Measured properties

Measurements on CoO (for Co) yield an activation energy of diffusion of 144 kJ/mol.

By experiment, one obtains for SiO2 (amorphous, vitreous silica, molecular diffusion, D = D'T exp(-Q/RT), for H2O) an activation energy of diffusion of 71 kJ/mol.

Measurements on Ag (for Co, 973 to 1214 K) yield an activation energy of diffusion of 204 kJ/mol.

Measurements on U0.11Zr0.89 (polycrystal, for Zr, 1173 to 1338 K) yield an activation energy of diffusion of 206 kJ/mol.

By experiment, one obtains for V (for V) an activation energy of diffusion of 317 kJ/mol.

Measurements on Cu (for Ga, 1153 to 1351 K) yield an activation energy of diffusion of 193 kJ/mol.

Measurements on Fe (α, for C) yield an activation energy of diffusion of 80 kJ/mol.

Measurements on Pr (for Au, 1070 to 1180 K) yield an activation energy of diffusion of 84 kJ/mol.